Measured properties

## PbTiS3 (monoclinic)
Measured results
unit cell: c = 11.44 Å

## RhVO4 (P42/mnm, rutile type)
Measured results
unit cell: a = 4.616 Å, c = 2.929 Å

## Lu2Fe17 (P63/mmc, Th2Ni17 type)
Measured results
unit cell: a = 8.395 Å, c = 8.294 Å

## Ni3P (I-4, Ni3P type)
Measured results
unit cell: c = 4.391 Å

## CuMnF5(H2O)7 (powder, monoclinic, 298 K)
Measured results
unit cell: a = 8.979 Å, b = 18.237 Å, c = 6.01 Å

## CuBiSe2 (LiFeO2 structure)
Measured results
unit cell: a = 5.69 Å

## Ta5B6
Measured results
unit cell: a = 22.602 Å, b = 3.139 Å, c = 3.289 Å

## LiMn2O4 (Fd-3m, powder, spinel)
Measured results
unit cell: a = 8.229 Å

## LiBiS2 (Fm-3m, disordered NaCl type)
Measured results
unit cell: a = 5.603 Å

## KNO2 (monoclinic)
Measured results
unit cell: c = 7.31 Å

## CaCrO4 (I41/amd, chromatite, zircon type)
Measured results
unit cell: a = 7.26 Å, c = 6.26 Å

## Nd1.855Ce0.145CuO3.95 (ceramic, annealed 30 h in argon, weak impurity peaks)
Measured results
unit cell: a = 3.947 Å, c = 12.084 Å

## Ca0.3Sr0.7CuO2 (polycrystal, phase in Li-containing Tl-1212 sample)
Measured results
unit cell: a = 3.519 Å, b = 16.218 Å, c = 3.894 Å

## Ge (α (cubic))
Measured results
unit cell: a = 5.657 Å

## SiC (β (cubic))
Measured results
unit cell: a = 4.359 Å

## Fe23B6 (cubic)
Measured results
unit cell: a = 10.67 Å